{"formula": "ZrCo6Ge6 (P6/mmm, for Zr-Co)", "source": "experimental", "bond length [Å]": 3.19}
{"formula": "NbSe3 (monoclinic, shortest of three chain types, for Se-Se)", "source": "experimental", "bond length [Å]": 2.37}
{"formula": "Gd4.67(SiO4)3O (P63/m, apatite type, P63/m, average over 9-coordinate Gd2 site, for Gd-O)", "source": "experimental", "bond length [Å]": 2.53}
{"formula": "Na2NiZr(P2O7)2 (average over Na(2) site polyhedron, for Na-O)", "source": "experimental", "bond length [Å]": 2.564}
{"formula": "K5As3O10 (non-bridging O, for As-O)", "source": "experimental", "bond length [Å]": 1.65}
{"formula": "K2Zn(N3)4 (Pbca, for N-N)", "source": "experimental", "bond length [Å]": 1.18}
{"formula": "Tl (hexagonal, to closest atom out of basal plane, for Tl-Tl)", "source": "experimental", "bond length [Å]": 3.41}
{"formula": "RbBi2 (Fd-3m, MgCu2 type, for Bi-Bi)", "source": "experimental", "bond length [Å]": 3.4}
{"formula": "Pr2Si2O7 (RE Di G, mean over SiO4 tetrahedron, first Si site, for Si-O)", "source": "experimental", "bond length [Å]": 1.61}
{"formula": "AgI (same value given for zincblende and wurtzite forms, for Ag-I)", "source": "experimental", "bond length [Å]": 2.8}
{"formula": "BiPd (α, for Pd-Bi)", "source": "experimental", "bond length [Å]": 2.74}
{"formula": "Na2Re2(SO4)4(H2O)8 (for Re-Re)", "source": "experimental", "bond length [Å]": 2.214}